Mo2C (hcp) | experimental | density 9.18 g/cm³
PbTe | experimental | density 8.14 g/cm³
Al2(SO4)(PO4)F(H2O)7.5 (arangasite, monoclinic) | experimental | density 2.01 g/cm³
Mg (P63/mmc, hcp, 99.9% pure, 673 K) | experimental | density 1.682 g/cm³
Kr (solid, 0 K) | experimental | density 3.092 g/cm³
GeAs (I4mm, tetragonal high-pressure phase (distorted NaCl), quenched, X-ray density) | experimental | density 6.1 g/cm³
Mo (bcc, 293 K) | experimental | density 10.28 g/cm³
Se (P21/c, α monoclinic (Se8 rings)) | experimental | density 4.46 g/cm³
Ge8Sb2Te11 (experimental, crystalline state) | experimental | density 6 g/cm³
Ag0.948Al0.052 (294 K) | experimental | density 10.12 g/cm³
Rb2MnGe3Se8 (orthorhombic, calculated from X-ray cell) | experimental | density 4.288 g/cm³
SiC (ceramic, hot isostatically pressed) | experimental | density 3.21 g/cm³
KH2AsO4 (tetragonal) | experimental | density 2.87 g/cm³
FeO(OH) | experimental | density 4.37 g/cm³
Er (listed as specific gravity) | experimental | density 9.045 g/cm³
CoAsS (Pca21, cobaltite) | experimental | density 6.3 g/cm³
MgSO4(H2O)6 (C2/c, hexahydrite) | experimental | density 1.75 g/cm³
TiO2 (Pbca, brookite, specific gravity, artificially prepared) | experimental | density 4.1 g/cm³
MgO (100 K) | experimental | density 3.602 g/cm³
Fe80P16C3B1 (amorphous, metallic glass) | experimental | density 7.3 g/cm³
Sb (hexagonal) | experimental | density 6.697 g/cm³
NiAs (niccolite) | experimental | density 8 g/cm³
Ca5(PO4)3OH (hydroxylapatite, 298 K) | experimental | density 3.146 g/cm³
YAl3(BO3)4 (R32, huntite type) | experimental | density 3.72 g/cm³
Pb (448 K) | experimental | density 11.2 g/cm³
CuHgSeCl (orthorhombic, X-ray density from lattice parameters) | experimental | density 6.67 g/cm³
Al2O3 (sapphire, specific gravity) | experimental | density 4 g/cm³
Pd81Si19 (amorphous) | experimental | density 10.25 g/cm³
WI2 (288 to 298 K) | experimental | density 6.9 g/cm³
MgO (theoretical (fully dense)) | experimental | density 3.58 g/cm³
ZrC (ceramic, true specific gravity) | experimental | density 6.7 g/cm³
P2O5 (orthorhombic) | experimental | density 2.72 g/cm³